Reported measurements

[measured] GaN (F-43m, zincblende, low temperature): band gap = 3.3 eV